$E_g$(V₆O₁₃) = 0.12 eV.

U₃Au₃Sn₄ is a metal, with no band gap.

U₃Si₂ is metallic, so its band gap is 0 eV.

UO₃ is a semiconductor whose band gap is 2.3 eV.